Reported measurements

KBiS2 (Fm-3m, rock-salt) by measurement -> unit cell a = 6 Å
CsGaGeSe4 (orthorhombic) by measurement -> unit cell a = 17.767 Å, b = 7.517 Å, c = 12.638 Å